By experiment, one obtains for GaAs (acceptor, atomic complex of Ge, for Ge complex, 77 K) a defect level above the valence band of 0.07 eV. By experiment, one obtains for Si (for substitutional Pt-interstitial Pt pair) a defect level above the valence band of 0.43 eV. By experiment, one obtains for GaN (acceptor, Ga site, for Zn) a defect level above the valence band of 0.4 eV. By experiment, one obtains for Si (double donor (+/2+), interstitial, for Mn) a defect level above the valence band of 0.25 eV. Measurements on GaAs (acceptor, for Be) yield a defect level above the valence band of 0.03 eV. By experiment, one obtains for GaP (F-43m, zincblende, acceptor, Ga site, for Be) a defect level above the valence band of 0.056 eV. By experiment, one obtains for Si (ion-implanted at Si-SiO2 interface, for Ag) a defect level above the valence band of 0.33 eV. Measurements on Si (hole trap, quenched, for Au) yield a defect level above the valence band of 0.35 eV.